Values from experiment

compound, source, bulk modulus [GPa]
"Ge (Fd-3m, diamond, low-temperature limit)", measured, 76.5